composition, source, superconducting temperature [K]
Nb55Mo25Si20 (amorphous), lab-measured, 5.3
"Tl2Ba2Ca2Cu3O10 (film, 2223, magnetron sputtered precursor, on LaAlO3)", lab-measured, 116
"Ti0.9947Fe0.0053 (α^m (martensitic, hexagonal), transition midpoint, quenched from 950 C, phase assumed)", lab-measured, 2.1
Pb0.65Cu0.35Sr2Y0.7Ca0.3Cu2O7, lab-measured, 25
La0.2Ce0.2Pr0.2Nd0.2Sm0.2O0.5F0.5BiS2 (LaOBiS2 type), lab-measured, 4
"Be0.957Re0.043 (cubic, Be22Re type)", lab-measured, 9.6
Tc (bulk), lab-measured, 7.8
DyBa2Cu3O7 (oxygen content nominal), lab-measured, 91